## Fe (γ, chemical diffusion, solid solution range, for P, 1523 to 1623 K)
Measured results
activation energy of diffusion: 69.8 kcal/mol

## U0.904Nb0.096 (for U, 1073 to 1313 K)
Measured results
activation energy of diffusion: 28.2 kcal/mol

## Ti (Im-3m, bcc, commercial Ti, purity 99.6%, Fe-59 tracer, for Fe, 1238 to 1557 K)
Measured results
activation energy of diffusion: 32.9 kcal/mol

## Cu (polycrystal, for Cu, 1133 to 1343 K)
Measured results
activation energy of diffusion: 48.2 kcal/mol

## Pb (for Pb, 487 to 568 K)
Measured results
activation energy of diffusion: 25.5 kcal/mol

## Pd0.6Ag0.4 (for T)
Measured results
activation energy of diffusion: 6.8 kcal/mol

## Fe0.887Si0.113 (polycrystal, for Fe, 1073 to 1573 K)
Measured results
activation energy of diffusion: 51.1 kcal/mol

## Ti (polycrystal, β, for Ni, 1198 to 1873 K)
Measured results
activation energy of diffusion: 29.6 kcal/mol